Experimental results

- Na0.7Bi0.1NbO3 (ceramic): breakdown field (experimental) 250 kV/cm
- Ba0.7Sr0.3TiO3 (ceramic, 91-98% dense, from P-E loops at 10 Hz, 298 K): breakdown field (experimental) 60 kV/cm
- Si3N4 (commercial packaging insulator): breakdown field (experimental) 150 kV/cm
- Bi0.435Na0.315Sr0.25TiO3 (ceramic, scraped thick film, about 0.04 mm thick, maximum value): breakdown field (experimental) 569 kV/cm